Si (donor, shallowest reported, for As, 300 K) was studied experimentally, and its defect level below the conduction band equals 54 meV.
GaAs (deep donor, approximate, for As antisite (EL2)) was studied experimentally, and its defect level below the conduction band equals 750 meV.